Laboratory data

- ZrB2 (P6/mmm, ceramic, AlB2 type (C32), 99.8% dense): Young's modulus (measured) 489 GPa
- ZrO2 (ceramic): Young's modulus (measured) 247 GPa
- Bi2Se3 (film, thin film on sapphire, approximate value): Young's modulus (measured) 59 GPa
- SiC (ceramic, pressureless sintered, 0% open porosity): Young's modulus (measured) 405 GPa
- Y2O3 (cubic, 293 K): Young's modulus (measured) 159 GPa
- Al (polycrystal, Hill average of single-crystal elastic constants, 77.2 K): Young's modulus (measured) 78 GPa
- Cu: Young's modulus (measured) 130 GPa
- BaTiO3: Young's modulus (measured) 145 GPa
- SiC (ceramic, hot pressed, 294 K): Young's modulus (measured) 386 GPa
- SiC (ceramic): Young's modulus (measured) 462 GPa
- BN (monolayer, h-BN, 2D material, in the basal plane): Young's modulus (measured) 870 GPa
- Si (Fd-3m, diamond, along [110]): Young's modulus (measured) 157 GPa
- Al2O3 (ceramic, cutting tool material): Young's modulus (measured) 365 GPa
- Fe (bcc): Young's modulus (measured) 196 GPa
- Ti2AlN (film, monocrystalline (001) film on MgO(111)): Young's modulus (measured) 270 GPa
- SiC (ceramic, direct sintered, density 3.10 g/cm3, 293 K): Young's modulus (measured) 400 GPa